- Na3AlF6: density (measured) 2.9 g/cm³
- KBr (Fm-3m, NaCl structure, X-ray density, 298 K): density (measured) 2.75 g/cm³
- Er2PbS4 (orthorhombic, calculated from X-ray cell): density (measured) 6.616 g/cm³
- CuSO4(H2O)3 (Cc, bonattite): density (measured) 2.66 g/cm³
- Th2N2Te (I4/mmm, U2N2Sb type, X-ray density): density (measured) 9.44 g/cm³
- Se (α, monoclinic): density (measured) 4.47 g/cm³
- Al2TiO5: density (measured) 3.68 g/cm³
- ZnS (zinc blende): density (measured) 4.087 g/cm³
- Cs2NaLaCl6 (elpasolite, Ce-doped): density (measured) 3.26 g/cm³
- U6Co (body-centered tetragonal): density (measured) 17.7 g/cm³
- NiFe2O4 (trevorite, cubic): density (measured) 5.37 g/cm³
- CaCO3 (Pnma, powder, aragonite): density (measured) 2.92 g/cm³